Measured properties

Task: give the experimental result for SrCr6Fe6O19 (P63/mmc, magnetoplumbite, along c, 298 K).
Answer: unit cell c = 22.77 Å

Task: give the experimental result for TbB12 (Fm-3m, powder, UB12 type).
Answer: unit cell a = 7.51 Å

Q: What unit cell has been measured for AlN (P63mc, film, wurtzite, as-grown sputtered 4 um film on sapphire, strained)?
A: c = 4.98 Å.

Task: give the experimental result for ThSe2 (PbCl2 type, Pmnb setting).
Answer: unit cell c = 9.09 Å